Experimental results

composition	thermal conductivity (lab-measured) [W/(m K)]
Y (373 K)	15
Y2O3 (Ia-3, bixbyite, undoped, 298 K)	12.8
Bi0.48Sb1.52Te2.91Se0.09 (polycrystal, p-type, Pb-doped, pressed powder, along pressing direction, 377 K)	1.73
H2 (solid, normal hydrogen, 10 K)	0.8
Cu (fcc, 99.995% pure, 473 K)	384
SiO2 (amorphous, highest-purity specimen, 600 K)	1.87
TiC (ceramic, approximate, dense, depends on metal/carbon ratio, 298 K)	30
Co (600 K)	67.3
SiO2 (amorphous, 298 to 573 K)	2
WC (ceramic, approximate, dense, depends on metal/carbon ratio, 1773 K)	50
Fe0.661Ni0.339 (nominal binary alloy, composition converted from weight %, 293 K)	11
BeO (ceramic, 99.0% BeO, 0.4% Al2O3, 0.6% MgO, density 2.93 g/cm3, 298 K)	193.2
C (graphite, Acheson (artificial) graphite, 573 K)	154
Pb0.99In0.01Te (film, 3e+18 carriers per cm³, lattice part, n-type, polycrystalline film, 300 K)	1.4
Al2O3 (ceramic, >99.9 wt% pure, 298 K)	38.9
La2.03S3 (γ, lattice part, electronic part subtracted via Wiedemann-Franz, 1400 K)	0.83